- GaN (P63mc, film, wurtzite, on sapphire): elastic constant C33 (measured) 381 GPa